{"formula": "PbS (Fm-3m, cubic, direct, 77 K)", "source": "lab-measured", "band gap [eV]": 0.31}
{"formula": "CuAlSe2", "source": "lab-measured", "band gap [eV]": 2.7}
{"formula": "YVO4 (host lattice of activated phosphor)", "source": "lab-measured", "band gap [eV]": 3.7}
{"formula": "ZnSb", "source": "lab-measured", "band gap [eV]": 0.48}
{"formula": "NaGaGe3Se8 (monoclinic)", "source": "lab-measured", "band gap [eV]": 2.35}
{"formula": "GdBrH2", "source": "lab-measured", "band gap [eV]": 2.66}
{"formula": "TiS2 (P-3m1, CdI2 type)", "source": "lab-measured", "band gap [eV]": 0.3}
{"formula": "Al0.7Ga0.3As (film, indirect, p-type Ge-doped 1e18 cm-3)", "source": "lab-measured", "band gap [eV]": 2.08}
{"formula": "Mg2Sn (indirect)", "source": "lab-measured", "band gap [eV]": 0.35}
{"formula": "Si (indirect, intrinsic)", "source": "lab-measured", "band gap [eV]": 1.12}
{"formula": "AlN", "source": "lab-measured", "band gap [eV]": 6.03}
{"formula": "BaMg3SiN4 (P-1, approximate)", "source": "lab-measured", "band gap [eV]": 4.0}
{"formula": "ZrS2 (P-3m1, 1T)", "source": "lab-measured", "band gap [eV]": 1.68}
{"formula": "Y3Al5O12", "source": "lab-measured", "band gap [eV]": 8.0}
{"formula": "ZrS2", "source": "lab-measured", "band gap [eV]": 1.68}
{"formula": "InAs (polycrystal, direct, n = 5e16 to 2.5e18 cm-3, photoconductivity, 210 K)", "source": "lab-measured", "band gap [eV]": 0.36}
{"formula": "Zn3GaInS6", "source": "lab-measured", "band gap [eV]": 3.26}
{"formula": "Mg0.36Zn0.64O (P63mc, film, wurtzite)", "source": "lab-measured", "band gap [eV]": 4.19}
{"formula": "SiC (F-43m, 3C, 77 K)", "source": "lab-measured", "band gap [eV]": 2.43}
{"formula": "BaTiO3 (perovskite, thermal gap (electron-hole ionisation enthalpy), extrapolated to 0 K)", "source": "lab-measured", "band gap [eV]": 3.4}
{"formula": "AgInTe2", "source": "lab-measured", "band gap [eV]": 0.93}
{"formula": "InN (P63mc, wurtzite, 300 K)", "source": "lab-measured", "band gap [eV]": 0.65}
{"formula": "Pr0.7Ca0.3MnO3 (approximate, charge gap)", "source": "lab-measured", "band gap [eV]": 0.5}
{"formula": "Sb2S3", "source": "lab-measured", "band gap [eV]": 1.62}